YGa2 is metallic, so its band gap is 0 eV. What is the band gap of Ir2Ga9? It has none, as it is a metal.